Laboratory data

## Cu (373 K)
Measured results
resistivity: 2.2 μΩ cm

## Al0.989Mg0.011 (alloy, composition converted from wt%, 400 K)
Measured results
resistivity: 4.39 μΩ cm

## Cu (fcc, 293 K)
Measured results
resistivity: 1.67 μΩ cm

## Fe (ingot iron, 99.8% Fe)
Measured results
resistivity: 10 μΩ cm

## Cu (conductivity, commercial purity, 298 K)
Measured results
resistivity: 1.71 μΩ cm

## Ir (Fm-3m, fcc, 293 K)
Measured results
resistivity: 5.32 μΩ cm

## Ta (ideal, residual resistivity subtracted, 295 K)
Measured results
resistivity: 13.1 μΩ cm

## WC (293 K)
Measured results
resistivity: 12 μΩ cm